It takes about 1.0 eV to lift an electron across the band gap of MoTe₂.

KAgTeS₃ is characterized by a band gap of about 2.4 eV.

UAsTe is a metallic conductor, and has no band gap.

It takes 0.62 eV to lift an electron across the band gap of Si₂Sb₂Te₅.

The band gap in CsInTe₂ amounts to 2.16 eV.

Eg(In₄Te₃) = 0.48 eV.